According to lab measurements, I2 (5x10^4-10^7 Hz, along a, 298 K) has a static permittivity of 6.

According to lab measurements, BaTiO3 (film, film 0.8 um thick) has a static permittivity of 1350.

In the laboratory, PbNb2O6 shows a static permittivity of 300.

According to lab measurements, CaCO3 (R-3c, calcite, electromagnetic well-logging value) has a static permittivity of 7.5.

In the laboratory, BaTi0.9Zr0.1O3 (ceramic, rhombohedral, 298 K) shows a static permittivity of 1500.

In the laboratory, H2O (P63/mmc, ice Ih, 243 K) shows a static permittivity of 107.

According to lab measurements, Cr2O3 (at 1 kHz, along c, 298.5 K) has a static permittivity of 12.

According to lab measurements, Ba2NaNb5O15 (along c) has a static permittivity of 32.

According to lab measurements, Al2O3 (ceramic, 99.5% purity alumina) has a static permittivity of 10.

In the laboratory, Pb0.975Sr0.02K0.005Zr0.52205Ti0.46295Nb0.015O3 (ceramic, poled, eps33 at constant stress) shows a static permittivity of 1950.

In the laboratory, Mg3CoNb2O9 (ceramic, microwave frequency) shows a static permittivity of 12.

According to lab measurements, LiNbO3 (R3c, unclamped, along a) has a static permittivity of 84.

According to lab measurements, C (Fd-3m, diamond, natural type IIA, 300 K) has a static permittivity of 5.7.

According to lab measurements, ZrSiO4 (I41/amd, zircon, at 100 MHz, same value parallel and perpendicular to c, 290 to 295 K) has a static permittivity of 12.

According to lab measurements, ZnO (P63mc, wurtzite) has a static permittivity of 7.9.

According to lab measurements, Sr2GaTaO6 (ceramic, microwave frequency) has a static permittivity of 27.

According to lab measurements, SrTiO3 (Pm-3m, cubic perovskite, 298 K) has a static permittivity of 320.

According to lab measurements, La4SmCrTi3O15 (ceramic, at microwave frequencies) has a static permittivity of 34.

In the laboratory, Ba0.92Ca0.08TiO3 (ceramic, poled ceramic, along poling direction, 298 K) shows a static permittivity of 1200.

According to lab measurements, Be3Al2Si6O18 (P6/mcc, beryl, at 10 kHz, along c, 293 K) has a static permittivity of 6.1.

In the laboratory, K2S3O6 (at 1.8 MHz, 293 K) shows a static permittivity of 5.7.

According to lab measurements, LiNbO3 (trigonal 3m, 36° Y cut, clamped (constant strain), along 36° rotated Y) has a static permittivity of 39.

In the laboratory, RbI shows a static permittivity of 4.5.

In the laboratory, Ca0.7La0.3Ti0.7Ga0.3O3 (ceramic, microwave frequency) shows a static permittivity of 49.

According to lab measurements, Fe3(PO4)2(H2O)8 (vivianite, radio frequency) has a static permittivity of 6.1.

According to lab measurements, LiNbO3 (clamped, congruent, doped 1.5 mol% ZrO2, in the basal plane, 298 K) has a static permittivity of 62.

According to lab measurements, NaAlSi3O8 (albite) has a static permittivity of 5.6.

According to lab measurements, Ba(Ti0.96Sn0.04)O3 (at 1 kHz) has a static permittivity of 3830.

In the laboratory, NaCl (Fm-3m, NaCl structure, 300 K) shows a static permittivity of 5.9.

In the laboratory, La5CrTi3O15 (ceramic, microwave frequency) shows a static permittivity of 35.

According to lab measurements, Sr6Ce2Ti9O28 (ceramic, microwave frequency) has a static permittivity of 150.

According to lab measurements, B4C (R-3m, rhombohedral) has a static permittivity of 10.